compound	melting point (lab-measured) [°C]
KHSO4	218.6
ZnBr2(H2O)2 (melt quickly turns cloudy)	37
K3ErCl6 (β)	808
Sb2Se3 (Pnma, orthorhombic)	611
P2S6Br2	118
N2O (solid, triple point)	-91
LaCl3 (sample dehydrated from hydrate on heating, under nitrogen)	850.7
SrMoO4	1460
CaSiO3 (wollastonite composition)	1544
MoO3 (approximate, DTA endotherm at 10 C/min in argon)	795
BCl3	-107.3
Pt0.779Rh0.221 (nominal 13 wt% Rh)	1860
HNO3 (solid)	-41.59
KNbO3 (incongruent)	1040
KAlSi3O8 (sanidine, congruent, uncertainty 40 K)	1200
Fe2SiO4 (fayalite)	1200
F5SeOF	-54
Al2Te3 (hexagonal)	900
CuGaS2	1280
InLi	630
MgO (approximate)	2825
Cu (polycrystal, high-conductivity commercial copper, liquidus)	1083
BiF5 (tetragonal)	154
MgCl2	715